Values from experiment

compound & method & Curie-Weiss temperature [K] \\
\hline
YbCo2Zn19.74Cd0.26 (fitted above 100 K, along [111]) & experiment & -6.5 \\
EuTe (conducting sample, excess conduction electrons) & experiment & 4 \\